PtTa is metallic, so its band gap is 0 eV.

For Ta₂Re₃, the band gap is zero.